Values from experiment

CdTe (at 10600 nm, r231, clamped) was studied experimentally, and its Pockels coefficient equals 5.3 pm/V.

As measured, LiNbO3 (at 633 nm, r22, clamped) is found to have a Pockels coefficient of 3.4 pm/V.

LiNbO3 (R3c, r33, unclamped, corrected for piezoelectric strain) was studied experimentally, and its Pockels coefficient equals 30.7 pm/V.

As measured, CdTe (at 1000 nm, r41, unclamped) is found to have a Pockels coefficient of 4.5 pm/V.

KH2AsO4 (r63, unclamped (constant stress)) was studied experimentally, and its Pockels coefficient equals 10.9 pm/V.

As measured, GaAs (F-43m, at 1150 nm, zincblende, r41, unclamped) is found to have a Pockels coefficient of -1.43 pm/V.

LiTaO3 (at 633 nm, r33, clamped (high frequency)) was studied experimentally, and its Pockels coefficient equals 35.8 pm/V.

As measured, BaTiO3 (tetragonal, effective rc = r33 - (na/nc)^3 r13, unclamped, 298 K) is found to have a Pockels coefficient of 110 pm/V.